Laboratory data

composition & method & cohesive energy [kJ/mol] \\
\hline
Pt (sublimation enthalpy at 298 K, 298.15 K) & experiment & 565 \\
Al (heat of atomization at 25 C, 298 K) & experiment & 330 \\
Ra (sublimation enthalpy to monatomic gas at 298 K, 298 K) & experiment & 159 \\
Co (standard enthalpy of atomisation from the element's standard state, not 0 K energy) & experiment & 426.5 \\